Measured properties

- As (298 K): heat capacity (experimental) 25 J/(mol K)
- K2CrO4 (298 K): heat capacity (experimental) 146 J/(mol K)
- GaSb (listed as cv, 300 K): heat capacity (experimental) 47.8 J/(mol K)
- C (P63/mmc, graphite, 300 K): heat capacity (experimental) 8.58 J/(mol K)